CaSiO3 (at 589 nm, α, pseudowollastonite, middle principal value) was studied experimentally, and its refractive index equals 1.611. As measured, NH4Cl (at 589 nm, α) is found to have a refractive index of 1.6422. Na5Al3F14 (at 589 nm, least principal value) was studied experimentally, and its refractive index equals 1.3424. CaB3O3(OH)5(H2O)4 (P21/c, at 589 nm, inyoite, least principal value) was studied experimentally, and its refractive index equals 1.492. As measured, CaAl2Si2O8 (anorthite, average) is found to have a refractive index of 1.585. As measured, TiO2 is found to have a refractive index of 2.586. As measured, Tl2Ni(SeO4)2(H2O)6 (at 589 nm, Tutton's salt, least principal value) is found to have a refractive index of 1.6378. As measured, Na2Zn(SO4)2(H2O)4 (at 589 nm, greatest principal value) is found to have a refractive index of 1.515. CdGeAs2 (I-42d, at 3000 nm, chalcopyrite, along c) was studied experimentally, and its refractive index equals 3.6775. TiO2 (film, at 550 nm, dip-coated sol-gel film) was studied experimentally, and its refractive index equals 2.25. AlN (film, at 632.8 nm, laser CVD at 450 C, contains oxygen (<10%) and carbon (<5%)) was studied experimentally, and its refractive index equals 1.95. Mg(UO2)2(AsO4)2(H2O)10 (P42/n, at 589 nm, novacekite II, synthetic, biaxial, middle principal value) was studied experimentally, and its refractive index equals 1.591. As measured, MgO (polycrystal, infrared, near transmission peak) is found to have a refractive index of 1.7. As measured, BaCu(Si2O5)2 (at 589 nm, middle principal value) is found to have a refractive index of 1.632. Mg2(PO4)F (P21/c, at 589 nm, wagnerite, natural mineral, least principal value) was studied experimentally, and its refractive index equals 1.585. YF3 (film, at 5000 nm) was studied experimentally, and its refractive index equals 1.531.